Experimental results

Q: What Debye temperature has been measured for YS (Fm-3m, NaCl structure, from measured elastic constants, elastic)?
A: 387 K.